Laboratory data

Researchers measured NbC0.97 (polycrystal, hot-pressed, adjusted to zero porosity, 298 K) and found that its bulk modulus is 296 GPa.
When H2O (ice) is measured, the bulk modulus is 8 GPa.
Researchers measured Os and found that its bulk modulus is 418 GPa.
Researchers measured KF (Fm-3m, rock salt, isothermal, from single-crystal constants, 295 K) and found that its bulk modulus is 30.28 GPa.
When Mg2SiO4 (adiabatic, 1700 K) is measured, the bulk modulus is 103.7 GPa.
Researchers measured H2O (Pn-3m, ice VII, zero-pressure value extrapolated from high-pressure equation-of-state fit) and found that its bulk modulus is 23.7 GPa.
Researchers measured In and found that its bulk modulus is 42 GPa.
When KF (Fm-3m, rocksalt, isothermal, from compiled elastic constants, 298 K) is measured, the bulk modulus is 30.22 GPa.
Researchers measured NaCl (Fm-3m, rock salt, adiabatic, from single-crystal elastic constants, 300 K) and found that its bulk modulus is 24.7 GPa.
When NaCl (polycrystal, cubic, polycrystal average from single-crystal data, 293 K) is measured, the bulk modulus is 25 GPa.
When Al2O3 (ceramic, 99% alumina, sintered, not fully dense) is measured, the bulk modulus is 200 GPa.
Researchers measured B6O and found that its bulk modulus is 181 GPa.
Researchers measured Pd77.5Cu6Si16.5 (amorphous, derived from measured elastic constants, 298 K) and found that its bulk modulus is 165 GPa.
Researchers measured KI (isothermal, 75 K) and found that its bulk modulus is 12.7 GPa.
Researchers measured Mg0.95Si0.95Al0.1O3 (perovskite, K' fixed at 4, fitted to 29-57 GPa data, 298 K) and found that its bulk modulus is 267 GPa.
When Fe0.94Si0.06 (cubic, adiabatic, 298 K) is measured, the bulk modulus is 164.4 GPa.
When ZnO is measured, the bulk modulus is 139.9 GPa.
Researchers measured RbF (298 K) and found that its bulk modulus is 27.3 GPa.
Researchers measured MnF2 (isothermal, pressure derivative assumed 4) and found that its bulk modulus is 94 GPa.
When Dy is measured, the bulk modulus is 39 GPa.
Researchers measured Fe (ε (hcp), high-pressure phase, extrapolated to zero pressure) and found that its bulk modulus is 192.7 GPa.
When Mg2SiO4 (Fd-3m, ringwoodite, isothermal) is measured, the bulk modulus is 182 GPa.
Researchers measured Ca5(PO4)3OH (hydroxyapatite, isotropic polycrystal average) and found that its bulk modulus is 83.9 GPa.
When Ca3Al2(SiO4)3 (grossular garnet, isothermal, 1300 K) is measured, the bulk modulus is 146.2 GPa.
When Zn3V2O8 (kagome staircase, orthorhombic) is measured, the bulk modulus is 120 GPa.
When Ca3Al2(SiO4)3 (Ia-3d, grossular garnet, isothermal, 600 K) is measured, the bulk modulus is 160.3 GPa.
When PbWO4 (I41/a, scheelite type) is measured, the bulk modulus is 64 GPa.
When Co (hexagonal, adiabatic, from single-crystal elastic constants, Voigt average, 73 K) is measured, the bulk modulus is 194.4 GPa.
When BeO (P63mc, room temperature or extrapolated to static limit) is measured, the bulk modulus is 224 GPa.
When CO2 (I-42d, V (partially collapsed β-cristobalite), EOS fit to data up to 120 GPa) is measured, the bulk modulus is 114 GPa.
Researchers measured Fe (P63/mmc, hcp, equation-of-state fit extrapolated to zero pressure) and found that its bulk modulus is 165 GPa.
When LiTaO3 (constant E, Reuss value from measured single-crystal elastic constants, 298 K) is measured, the bulk modulus is 124.6 GPa.